Reported measurements

formula & method & refractive index \\
\hline
KBr (mid-range infrared, rounded) & experiment & 1.5 \\
Na2HAsO4(H2O)7 (at 535 nm, Tl light, middle principal value) & experiment & 1.5 \\
Al3(PO4)2(OH)3(H2O)5 (at 589 nm, wavellite, anisotropic crystal) & experiment & 1.5 \\
Fe3Mg(OH)6Cl2 (R-3, at 589 nm, kuliginite, middle principal value) & experiment & 1.7 \\
CaMgFe(PO4)2(OH)(H2O)4 (Pbca, at 589 nm, segelerite, least principal value) & experiment & 1.6 \\
Ca2Al2SiO7 (at 589 nm, gehlenite, anisotropic crystal) & experiment & 1.7 \\
LiSrAlF6 (P-31c, Cr3+-doped laser crystal, in the basal plane) & experiment & 1.4 \\
MnF2 (at 589 nm, orthorhombic, greatest principal value) & experiment & 1.5 \\
AgGaS2 (at 1064 nm, along c) & experiment & 2.4 \\
Mg2SiO4 (at 589 nm, forsterite, mineral, 0-10 mol% fayalite, least principal value) & experiment & 1.6 \\
BaBr2(H2O)2 (at 589 nm, monoclinic, middle principal value) & experiment & 1.7 \\
Y2O3 (ceramic, at 587.6 nm) & experiment & 1.9 \\